Values from experiment

compound	standard entropy (experimental) [cal/(mol K)]
S (α, 298 K)	7.62
NaOH(H2O) (298.15 K)	23.78
UO3 (β, orthorhombic, 298 K)	23.02
NiCO3 (298 K)	20.4
NH4H2PO4 (298 K)	36.3
FeCr2O4 (298 K)	34.9
SiO2 (α-cristobalite, 298 K)	10.19
Al2Si2O5(OH)4 (kaolinite, 298 K)	48.5
HfC0.968 (350 ppm Zr, uncorrected, 298.15 K)	9.431
MgO (298.15 K)	6.67
MgTi2O5 (298.16 K)	30.4
Na2Al2Si6O16 (crystalline, not glass, 298 K)	101.6